Reported measurements

Task: give the experimental result for B (tetragonal).
Answer: unit cell a = 10.1 Å, c = 14.2 Å